{"formula": "HfO2 (film, indirect, polycrystalline, mainly monoclinic with tetragonal and orthorhombic, ellipsometry, 300 K)", "source": "measured", "optical gap [eV]": 5.34}
{"formula": "Sb2S3 (amorphous, film, SILAR-grown film)", "source": "measured", "optical gap [eV]": 1.8}
{"formula": "GeSe", "source": "measured", "optical gap [eV]": 1.16}
{"formula": "Ga2Te3 (film, optical absorption edge)", "source": "measured", "optical gap [eV]": 1.32}
{"formula": "HfO2 (film, monoclinic)", "source": "measured", "optical gap [eV]": 5.6}
{"formula": "ZnO (P63mc, film, wurtzite, sol-gel polycrystalline film, annealed at 300 C, optical transmittance)", "source": "measured", "optical gap [eV]": 3.29}
{"formula": "FeSi2 (Cmce, β, direct, photothermal deflection spectroscopy)", "source": "measured", "optical gap [eV]": 0.85}
{"formula": "BiI3 (film)", "source": "measured", "optical gap [eV]": 1.8}
{"formula": "Si0.86H0.14 (amorphous, film, a-Si:H, 14 at.% H, deposited at 200 C, unannealed, Tauc plot)", "source": "measured", "optical gap [eV]": 1.72}
{"formula": "V2O5 (film, α, absorption edge in k spectrum, polycrystalline film on Al2O3, just below phase transition, 553 K)", "source": "measured", "optical gap [eV]": 1.5}
{"formula": "Cu5Sn2S7 (film)", "source": "measured", "optical gap [eV]": 1.45}
{"formula": "CdTe (approximate one-photon absorption edge, 298 K)", "source": "measured", "optical gap [eV]": 1.5}
{"formula": "CdSe (film, hexagonal, chemical bath deposited, after annealing)", "source": "measured", "optical gap [eV]": 1.7}
{"formula": "Si (300 K)", "source": "measured", "optical gap [eV]": 1.05}
{"formula": "V2O5 (film, direct allowed fit, mostly amorphous sputtered film, Tauc plot)", "source": "measured", "optical gap [eV]": 2.81}
{"formula": "Bi6Fe2Ti3O18 (20-50 nm thick, component of BiOBr heterostructure)", "source": "measured", "optical gap [eV]": 2.5}
{"formula": "ZnS (approximate, extrapolated to 0 K, optical absorption)", "source": "measured", "optical gap [eV]": 3.75}
{"formula": "CdGa2S4 (interpreted as direct; reports disagree, absorption, 298 K)", "source": "measured", "optical gap [eV]": 3.25}
{"formula": "GaP (indirect, optical absorption edge, 4 K)", "source": "measured", "optical gap [eV]": 2.33}
{"formula": "As2S3 (amorphous, approximate, 298 K)", "source": "measured", "optical gap [eV]": 2.39}
{"formula": "C (amorphous, film, sp2-rich a-C, unhydrogenated, 440 W RF power, optical absorption)", "source": "measured", "optical gap [eV]": 1.24}
{"formula": "In2O3 (film, direct allowed, 90 nm thick, annealed at 300 C, Tauc plot)", "source": "measured", "optical gap [eV]": 3.69}
{"formula": "IrS3 (direct, 300 K)", "source": "measured", "optical gap [eV]": 2.0}
{"formula": "CuInTe2 (direct, n-type, In-annealed, optical absorption, 298 K)", "source": "measured", "optical gap [eV]": 0.97}